Experiments find that Mg2MnO2(BO3) (C2/m, at 589 nm, pinakiolite, greatest principal value) has a refractive index of 2.065.
Experiments find that Al2Si2O5(OH)4 (at 589 nm, kaolin, mean of principal indices) has a refractive index of 1.54.